Experiments find that AlCuEr (P-62m, Fe2P type) has a unit cell of a = 6.975 Å, c = 4.003 Å.
Experiments find that Pb2CuCl2(OH)4 (P4mm, diaboleite) has a unit cell of a = 5.84 Å, c = 5.47 Å.
Experiments find that NiSn(SO4)3 (rhombohedral, hexagonal setting) has a unit cell of a = 8.227 Å, c = 22.569 Å.
Experiments find that Ga (ordinary orthorhombic, Bmab axis setting) has a unit cell of a = 4.511 Å, b = 4.517 Å, c = 7.645 Å.
Experiments find that PbFe4As10O22 (ludlockite) has a unit cell of a = 10.426 Å, b = 12.074 Å, c = 18.349 Å.
Experiment gives Nd2Si2O7 (P41) a unit cell of a = 6.74 Å, c = 24.524 Å.
Experiments find that Ca10Mg2Al4(Si2O7)2(SiO4)5(OH)4 (idocrase) has a unit cell of a = 15.66 Å, c = 11.85 Å.
Experiment gives Ag3Hg (luanheite, hexagonal) a unit cell of a = 6.61 Å, c = 10.98 Å.
Experiment gives SrBi2Ta1.6W0.4O9 (ceramic, sintered at 1200 C) a unit cell of a = 5.523 Å, b = 5.494 Å, c = 25.086 Å.
Experiment gives VB2 (hexagonal) a unit cell of a = 3 Å, c = 3.06 Å.
Experiments find that Ti2InC (P63/mmc, Cr2AlC type) has a unit cell of c = 14.06 Å.
Experiments find that Fe2Al3(AlSi5O18) (cordierite) has a unit cell of c = 9.287 Å.
Experiment gives Mo (Im-3m, bcc, 293 K) a unit cell of a = 3.141 Å.
Experiments find that LaCoO3 (powder, rhombohedral perovskite, hexagonal axes) has a unit cell of a = 5.444 Å, c = 13.097 Å.
Experiment gives In (I4/mmm, A6, 296 K) a unit cell of a = 3.252 Å.
Experiments find that Si38Te16 (P-43n, clathrate-I) has a unit cell of a = 10.456 Å.
Experiments find that NbC0.884 (fcc, 1121 K) has a unit cell of a = 4.494 Å.
Experiments find that BaRh2 (Fd-3m, C15) has a unit cell of a = 7.852 Å.
Experiments find that FeHf2H3 (Fd-3m, NiTi2 type) has a unit cell of a = 12.86 Å.
Experiments find that IrBiTe (pyrite-type derivative, 298 K) has a unit cell of a = 6.5 Å.
Experiments find that BaAl2Si3O10(H2O)4 (edingtonite, orthorhombic variety) has a unit cell of b = 9.66 Å.
Experiment gives PbSeO3 (orthorhombic) a unit cell of a = 7.893 Å, b = 6.796 Å, c = 5.487 Å.
Experiment gives CuS (P63/mmc, covellite) a unit cell of a = 3.77 Å, c = 16.29 Å.
Experiments find that LuFe10V2 (I4/mmm, ThMn12 type) has a unit cell of a = 8.447 Å, c = 4.761 Å.
Experiment gives Na2Mn5FeAl(PO4)6 (bobfergusonite, monoclinic) a unit cell of a = 12.773 Å.
Experiment gives K2Ba7Si16O40 (monoclinic) a unit cell of a = 32.046 Å, b = 7.705 Å, c = 8.224 Å.
Experiments find that Ba8Ga0.8Ta5.92O24 (P63cm, 8H perovskite) has a unit cell of a = 10.084 Å, c = 18.995 Å.
Experiments find that Cu2GeSe3 (tetragonal) has a unit cell of a = 5.58 Å, c = 10.96 Å.
Experiments find that Sr2UO2(CO3)3(H2O)8 has a unit cell of a = 11.379 Å, b = 11.446 Å, c = 25.653 Å.
Experiment gives V7S8 (P3221, eliopoulosite) a unit cell of a = 6.689 Å, c = 17.403 Å.
Experiment gives LiKNa2Fe2Ti2(Si4O12)2 (neptunite) a unit cell of a = 16.46 Å, b = 12.5 Å, c = 10.01 Å.
Experiment gives Mo6Se8 (rhombohedral Chevrel phase) a unit cell of a = 9.567 Å, c = 11.176 Å.